Laboratory data

Researchers measured LiNbO3 (293 K) and found that its density is 4.62 g/cm³.

Researchers measured CaWO4 (scheelite) and found that its density is 5.9 g/cm³.